Reported measurements

formula & method & band gap [eV] \\
\hline
Si (adamantine, 300 K) & experiment & 1.12 \\
ZnMn2O4 (spinel, p-type) & experiment & 1.7 \\
Si (Fd-3m, diamond, 0 K) & experiment & 1.17 \\
LaCoO3 (perovskite, approximate value) & experiment & 0.8 \\
PbTe (lightly doped, 300 K) & experiment & 0.3 \\
ZnTe (F-43m, zincblende, direct, 300 K) & experiment & 2.25 \\
CdGeAs2 (I-42d, chalcopyrite, direct, photoconductivity, 77 K) & experiment & 0.65 \\
SnO2 (electrical measurements) & experiment & 3.4 \\
Cu2O (convergence limit of yellow exciton series, exciton absorption series limit) & experiment & 2.16 \\
RbBr (Fm-3m, rock salt, mostly low-temperature values) & experiment & 7.2 \\
InSb (F-43m, sphalerite, direct, 300 K) & experiment & 0.17 \\
Rb3Sb (p-type photocathode) & experiment & 1.0 \\
TmSe0.32Te0.68 (approximate value) & experiment & 0.2 \\
GaP (indirect, low temperature, photoluminescence excitation threshold) & experiment & 2.35 \\
GaN (wurtzite, direct, 0 K) & experiment & 3.5 \\
SiC (P63mc, 6H, approximate value) & experiment & 3.0 \\